Values from experiment

When Ge20Se80 (amorphous, at 1000 nm) is measured, the refractive index is 2.4932.
When DyCl3(H2O)6 (at 589.3 nm, monoclinic, greatest principal value) is measured, the refractive index is 1.586.
When K3Rh(NO2)6 is measured, the refractive index is 1.686.
When ZrSiO4 (at 589 nm, zircon, in the basal plane) is measured, the refractive index is 1.96.
Researchers measured TiO2 (P42/mnm, at 435.8 nm, rutile, along c) and found that its refractive index is 3.216.
When TlBr (at 750 nm) is measured, the refractive index is 2.35.
When CsEu(SO4)2(H2O)4 (P21/c, at 435 nm, greatest principal value) is measured, the refractive index is 1.562.
When KBr (at 2000 nm) is measured, the refractive index is 1.538.
Researchers measured Mg2SiO4 (at 589 nm, forsterite, greatest principal value) and found that its refractive index is 1.67.
Researchers measured AsS (at 589 nm, realgar, single listed value) and found that its refractive index is 2.6.
Researchers measured SiO2 (at 132275 nm, quartz, along c) and found that its refractive index is 2.1662.
When Ge (amorphous, film, annealed; zero-frequency limit, electronic part only, 298 K) is measured, the refractive index is 4.05.
Researchers measured ThO2 (film, at 550 nm, dip-coated film) and found that its refractive index is 1.93.
Researchers measured PbF2 (film, approximate, at midpoint of transparency range) and found that its refractive index is 1.73.
Researchers measured As2O3 (at 589 nm, cation coordination 6, mean if anisotropic) and found that its refractive index is 1.93.
Researchers measured ZnSe (at 2000 nm) and found that its refractive index is 2.4.
Researchers measured Rb (at 589.3 nm) and found that its refractive index is 0.131.
When InP (at 632 nm, 298 K) is measured, the refractive index is 3.5.
When GaP (at 61730 nm) is measured, the refractive index is 3.4134.
Researchers measured LiNbO3 (at 1638.21 nm, congruent composition, Li/Nb = 0.946, in the basal plane) and found that its refractive index is 2.2083.
When NaAlSi3O8 (P-1, at 589 nm, albite, greatest principal value) is measured, the refractive index is 1.536.
Researchers measured KLaSiO4 (at 589 nm, least principal value) and found that its refractive index is 1.84.
Researchers measured RbV(SO4)2(H2O)12 (at 589 nm, cubic) and found that its refractive index is 1.4689.
When LiNbO3 (ordinary index, in the basal plane) is measured, the refractive index is 2.29.